| composition | density [g/cm³], experimental |
|---|---|
| Ca6(Si2O7)(SiO4)(OH)2 (P-1, cement phase Y, triclinic, X-ray density) | 2.94 |
| BiCrO3 (perovskite, from unit-cell volume) | 8.715 |
| Hf (293 K) | 13.08 |
| Fe3B | 7.383 |
| Pm (298 K) | 7.17 |
| (CaO)3(Al2O3)3.5(SiO2)3(P2O5)2(H2O)18 (P6/mmm, perhamite) | 2.64 |
| KCN (orthorhombic, 213 K) | 1.62 |
| Th2S3 (given as specific gravity) | 7.87 |
| Mg6Mn2(CO3)(OH)16(H2O)4 (desautelsite) | 2.13 |
| Gd3Ga5O12 (garnet) | 7.1 |
| LaCl3 (doped scintillator) | 3.79 |
| Pb2O(SO4) (C2/m, lanarkite) | 7 |
| H2O (P63/mmc, ice Ih, 273 K) | 0.9167 |
| Pu (γ, orthorhombic, phase stable 206 to 319 C) | 17.14 |
| Li3AlN2 (antifluorite type) | 2.33 |
| BaCrO4 (orthorhombic, 288 K) | 4.498 |